Experimental results

composition, source, density [kg/m³]
"TiH2 (powder, approximate value)", experimental, 3800
"N2 (solid, solid cryogen)", experimental, 940
Mg (100 K), experimental, 1760
"SiO2 (quartz, 200 K)", experimental, 2650
La4(SiO4)3 (hexagonal), experimental, 5310
"ZrB2 (P6/mmm, AlB2 type)", experimental, 6080
"Ce (γ, fcc, 298 K)", experimental, 6770
"FeCl2(H2O)4 (monoclinic, 298 K)", experimental, 1930
"Mn (complex cubic, 293 K)", experimental, 7300
"Ca0.18Zr0.82O1.82 (cubic, 9 wt% CaO)", experimental, 5680
"Ni (annealed, 298 K)", experimental, 8900
"Fe (α (bcc), 293 K)", experimental, 7870
"Pm (α, dhcp, 298 K)", experimental, 7220
Pb (approximate), experimental, 11400
SiO2 (α cristobalite), experimental, 2330
Tm (293 K), experimental, 9320